Experimental results

Q: What Young's modulus has been measured for SiO2 (amorphous, fused quartz fibre, 298 K)?
A: 73 GPa.

Task: give the experimental result for C (film, diamond, CVD polycrystalline film).
Answer: Young's modulus 1143 GPa

Task: give the experimental result for MoSi2 (ceramic).
Answer: Young's modulus 370 GPa

Task: give the experimental result for Pt (fcc, commercial purity).
Answer: Young's modulus 168 GPa

Q: What Young's modulus has been measured for Al2O3 (fibre)?
A: 380 GPa.

Task: give the experimental result for SiC (fiber).
Answer: Young's modulus 400 GPa

Task: give the experimental result for Ti0.27V0.73 (Im-3m, polycrystal, β (bcc), VRH average of measured single-crystal constants).
Answer: Young's modulus 112.2 GPa

Task: give the experimental result for KI (Fm-3m, rock salt, along [110]).
Answer: Young's modulus 13.1 GPa

Q: What Young's modulus has been measured for Pd (annealed)?
A: 112.38 GPa.

Task: give the experimental result for W (bcc, same maximum and minimum over directions).
Answer: Young's modulus 384.6 GPa

Task: give the experimental result for KCl (Fm-3m, sylvite, along [100]).
Answer: Young's modulus 39.3 GPa

Q: What Young's modulus has been measured for Tl (P63/mmc, hcp, 298 K)?
A: 7.9 GPa.

Q: What Young's modulus has been measured for Al2O3 (ceramic, purity above 99.8 wt%, grain size 3-6 um)?
A: 380 GPa.

Q: What Young's modulus has been measured for Be?
A: 286 GPa.

Q: What Young's modulus has been measured for Ag0.6Pd0.4?
A: 134 GPa.

Q: What Young's modulus has been measured for Be (polycrystal, commercial-purity bar)?
A: 290 GPa.